Experimental results

formula	isomer shift (measured) [mm/s]
CsBr (relative to BaAl4, corrected for zero-point motion, for Cs, 4.2 K)	-0.269
CeIr2 (against V(Os) source, for Ir)	0.91
MgCr2O4 (Fd-3m, spinel, relative to stainless steel; 3% Fe2+ impurity on A site, for Fe)	0.99
Sn2(NCS)F3 (against alpha-Sn, for Sn, 80 K)	1.53
XeF4 (solid, 129Xe, relative to elemental Xe absorber, for Xe)	0.4
Ni0.9Fe0.1Te2 (P-3m1, powder, CdI2 type, vs metallic iron at room temperature, for Fe, 293 K)	0.42
Na2TeO4 (relative to I-125 in Cu source, for Te)	-1
SrFe6Cr6O19 (12k site, relative to Rh, paramagnetic, for Fe, 489 K)	0.08
IrMnSn (relative to BaSnO3 source at 4.2 K, for Sn, 4.2 K)	1.45
Ba1.16Fe2.32Ti5.68O16 (I4/m, ceramic, hollandite, relative to metallic iron; Fe3+ doublet 1 (63%), for Fe, 300 K)	0.493
Cu2MnSnS4 (relative to SnO2, for Sn, 298 K)	1.37
FeB (polycrystal, relative to alpha-Fe at 300 K, for Fe, 298 K)	0.27
Fe1.56Al0.44(SO4)3 (powder, mikasaite, relative to alpha-Fe; natural mineral, for Fe, 290 K)	0.47
Fe(OH)2 (vs α-Fe, for Fe, 298 K)	1.18
Li13Sn5 (relative to BaSnO3, 1a site, for Sn, 298 K)	1.86
K4Fe(CN)6(H2O)3 (relative to sodium nitroprusside, for Fe, 298 K)	0.215
RuO2 (relative to Ru metal, for Ru, 4.2 K)	-0.26
EuBr3 (against Eu2O3, for Eu, 298 K)	-0.06
SrFe4Cr8O19 (2b site, relative to Rh, paramagnetic, for Fe, 295 K)	0.16
SnO2 (relative to β-Sn, for Sn, 77 K)	-2.8
Fe6(OH)12CO3(H2O)3 (carbonate green rust, Fe(II) doublet D2, relative to alpha-Fe at room temperature, for Fe, 298 K)	0.9
Fe2Mg0.1Al0.1Si4O10(OH)2 (pyrophyllite, against Fe metal; octahedral Fe3+, 7% of area, for Fe, 298 K)	0.43
Sm2BaZnO5 (powder, against alpha-Fe; dilute Fe dopant, likely at Sm site, 65% area, for Fe)	0.13
KAuBr4 (relative to Au/Pt source at 4.2 K, for Au, 4.2 K)	0.64